By experiment, one obtains for Li4SiO4 (single value listed) a refractive index of 1.6.
By experiment, one obtains for SiO2 (C2/c, at 589 nm, coesite, synthetic, least principal value) a refractive index of 1.594.
Measurements on Cr (film, at 1500 nm, indicative, varies with preparation) yield a refractive index of 4.259.
Measurements on MgO (film, at 500 nm) yield a refractive index of 1.7.
Measurements on SiO2 (at 589 nm, tridymite, middle principal value, 298 K) yield a refractive index of 1.47.
Measurements on ThO2 (film, at 550 nm, electron-beam evaporated) yield a refractive index of 1.8.
By experiment, one obtains for Al2O3 (at 3000 nm, sapphire) a refractive index of 1.71.
By experiment, one obtains for Na4BeAlSi4O12Cl (at 589 nm, beryllosodalite, tetragonal, in the basal plane) a refractive index of 1.496.